- Yb2O3 (C-type cubic Mn2O3 type): melting point (measured) 2346 °C
- Nb: melting point (measured) 2480 °C
- (XeF2)2VF5 (incongruent): melting point (measured) 44 °C
- Rb2TeCl6: melting point (measured) 670 °C
- Si2Br6 (orthorhombic): melting point (measured) 95 °C
- Pd3Sb (β): melting point (measured) 1220 °C
- LaBr3: melting point (measured) 789 °C
- ZnO (ZnS type): melting point (measured) 1974 °C
- Bi2Sr2CuO6 (monoclinic, C2/m or Cm (non-superconducting B phase)): melting point (measured) 904 °C
- UO2: melting point (measured) 2870 °C
- Re3W2: melting point (measured) 3000 °C
- Lu: melting point (measured) 1665 °C
- Mn (approximate): melting point (measured) 1250 °C
- UBe13 (approximate): melting point (measured) 2000 °C
- Ag (IPTS-68 temperature scale): melting point (measured) 961.93 °C
- Mn2Hg5 (tetragonal, incongruent, peritectic): melting point (measured) 75 °C
- CdP2 (congruent): melting point (measured) 782 °C
- Mo2C: melting point (measured) 2522 °C
- Ag6SnS4Br2 (incongruent): melting point (measured) 439 °C
- ZnAs2 (monoclinic): melting point (measured) 768 °C
- Y2S3 (monoclinic): melting point (measured) 1925 °C
- KF: melting point (measured) 867 °C
- Ag2SeO3 (decomposes above this temperature): melting point (measured) 530 °C
- Ba(OH)2(H2O)8 (monoclinic, congruent): melting point (measured) 78 °C